Reported measurements

When TiO2 (corrected to zero porosity, 373 K) is measured, the thermal conductivity is 6.53 W/(m K).

When Cu is measured, the thermal conductivity is 389.6 W/(m K).